Measurements on AlBr3(H2O)6 yield a melting point of 93 °C.

Measurements on Zn(ReO4)2 yield a melting point of 701 °C.

By experiment, one obtains for Te (hexagonal A8) a melting point of 450 °C.

By experiment, one obtains for CdIn2Se4 (incongruent, peritectic) a melting point of 915 °C.

By experiment, one obtains for LiMnCl3 (congruent) a melting point of 565 °C.

By experiment, one obtains for NaAlSiO4 (carnegieite) a melting point of 1530 °C.

By experiment, one obtains for CaFe2O4 a melting point of 1210 °C.

Measurements on Al6Si2O13 (mullite) yield a melting point of 1820 °C.

Measurements on CaCl2(H2O)2 (congruent, metastable, under own vapour pressure) yield a melting point of 176 °C.

Measurements on Cu8GeSe6 (incongruent) yield a melting point of 810 °C.

Measurements on Nd (β (bcc)) yield a melting point of 1020 °C.

Measurements on W2B5 (hexagonal) yield a melting point of 2300 °C.

Measurements on RhSi (β, congruent) yield a melting point of 1450 °C.

Measurements on Al (99.4% purity) yield a melting point of 660 °C.

Measurements on Mg2Sn (complex cubic) yield a melting point of 783 °C.

By experiment, one obtains for LiAlPO4F (amblygonite) a melting point of 1170 °C.

By experiment, one obtains for Na2CO3(H2O)10 (incongruent) a melting point of 34 °C.

By experiment, one obtains for In2Te5 (incongruent (peritectic)) a melting point of 455 °C.

By experiment, one obtains for Na2SiO3(H2O)9 a melting point of 48 °C.

Measurements on MoNi (incongruent (peritectic)) yield a melting point of 1370 °C.

Measurements on Hg2Br2 (tetragonal) yield a melting point of 405 °C.

By experiment, one obtains for Ta9Si2 (approximate) a melting point of 2510 °C.

By experiment, one obtains for K2Mn2(SO4)3 (manganolangbeinite) a melting point of 850 °C.

Measurements on RbTeCl3 (congruent) yield a melting point of 554 °C.

Measurements on Al6Si2O13 (mullite, indicative value) yield a melting point of 1850 °C.

Measurements on Ca2Fe2O5 (incongruent) yield a melting point of 1480 °C.

Measurements on Cr3P (incongruent (peritectic)) yield a melting point of 1510 °C.

Measurements on CdCr2Se4 (Fd-3m, spinel, incongruent) yield a melting point of 810 °C.

Measurements on ScC yield a melting point of 1800 °C.

Measurements on ErCl3(H2O)6 yield a melting point of 153 °C.

By experiment, one obtains for SrI2(H2O)6 (congruent melting of hexahydrate) a melting point of 84 °C.

Measurements on Ti3O5 yield a melting point of 1850 °C.